Q: What bond length has been measured for NH4HSO4 (P21/c, I, monoclinic, S(2)-O(5), for S-O)?
A: 1.44 Å.

Q: What bond length has been measured for FeCl3 (for Fe-Cl)?
A: 2.37 Å.

Task: give the experimental result for Ca2P2O7 (β, mean over all PO4 tetrahedra, for P-O).
Answer: bond length 1.543 Å

Task: give the experimental result for NbO2 (I41/a, low-temperature tetragonal (distorted rutile), Nb(2)-O(4'), for Nb-O).
Answer: bond length 2.03 Å

Task: give the experimental result for Ba0.97Eu0.03Lu2Si3O10 (P21/m, powder, BaGd2Si3O10 type, average over Si2 tetrahedron, for Si-O, 295 K).
Answer: bond length 1.62 Å

Task: give the experimental result for BiCl3 (within slightly asymmetric BiCl3 molecule, for Bi-Cl).
Answer: bond length 2.5 Å

Q: What bond length has been measured for TiO2 (for Ti-O)?
A: 1.96 Å.

Q: What bond length has been measured for Ga (oC8, for Ga-Ga)?
A: 2.485 Å.

Task: give the experimental result for LiPN2 (I-42d, chalcopyrite, for Li-N).
Answer: bond length 2.09 Å

Q: What bond length has been measured for Ni5P4 (P(3) site, for Ni-P)?
A: 2.186 Å.

Task: give the experimental result for Nb (Im-3m, bcc, for Nb-Nb, 298 K).
Answer: bond length 2.86 Å

Q: What bond length has been measured for KH3(SO4)2 (S-OH bond, H2SO4 unit, for S-O)?
A: 1.517 Å.

Q: What bond length has been measured for Na2MnF5 (bridging F, long bond, second Mn site, for Mn-F)?
A: 2.114 Å.

Q: What bond length has been measured for CaAl2Si2O8 (P63/mcm, hexagonal, for Ca-O)?
A: 2.39 Å.

Q: What bond length has been measured for Cs6C60 (powder, bcc, for Cs-Cs)?
A: 4.19 Å.

Q: What bond length has been measured for Bi2Eu1.1S4 (P63/m, shortest of several, for Bi-S)?
A: 2.525 Å.